Values from experiment

Q: What melting point has been measured for POFBr2?
A: 155.8 K.

Task: give the experimental result for Hg (solid).
Answer: melting point 234.8 K